The accepted value for the band gap of CuAlTe₂ is around 2.06 eV.

E_g(Gd₃Al₅O₁₂) = 5.87 eV.